Values from experiment

Ge25Se75 (amorphous, derived from Young's modulus and Poisson's ratio) by measurement -> shear modulus 8.6 GPa
Si (cubic, 298 K) by measurement -> shear modulus 66 GPa
Al (polycrystal, Hill average of single-crystal elastic constants, 298 K) by measurement -> shear modulus 26 GPa
ZrC (polycrystal, cubic, 293 K) by measurement -> shear modulus 170 GPa
Mg1.8Fe0.2SiO4 (Pnma, olivine, anhydrous) by measurement -> shear modulus 82 GPa
Ta (polycrystal, annealed, commercial purity) by measurement -> shear modulus 69 GPa
PbTe (polycrystal, cubic, 293 K) by measurement -> shear modulus 22 GPa
Ta (Im-3m, bcc) by measurement -> shear modulus 70 GPa
Al (polycrystal, commercial purity foil) by measurement -> shear modulus 26 GPa
Ho (hcp) by measurement -> shear modulus 26 GPa
Rh (Fm-3m, fcc) by measurement -> shear modulus 147 GPa
Au (polycrystal, polycrystalline average, 298 K) by measurement -> shear modulus 28 GPa
RbCoF3 (Pm-3m, perovskite (cubic), Hill average from single-crystal constants, 295 K) by measurement -> shear modulus 40 GPa
Al (298 K) by measurement -> shear modulus 28 GPa
TiC by measurement -> shear modulus 189 GPa
ZnS (polycrystal, 298 K) by measurement -> shear modulus 31 GPa
Cu (along [100]) by measurement -> shear modulus 76 GPa
Si (sqrt(C44(C11-C12)/2) from single-crystal constants, 300 K) by measurement -> shear modulus 64 GPa
Au (gold, Hill average from single-crystal moduli, 298 K) by measurement -> shear modulus 28 GPa
Pd (Fm-3m, fcc, 293 K) by measurement -> shear modulus 48 GPa
V by measurement -> shear modulus 50 GPa
PbS (polycrystal, cubic, polycrystal average from single-crystal data, 293 K) by measurement -> shear modulus 33 GPa
SrO (Fm-3m, rock salt, Hill average from single-crystal constants, 298 K) by measurement -> shear modulus 59 GPa
CaSO4 (anhydrite, isotropic polycrystalline average) by measurement -> shear modulus 34 GPa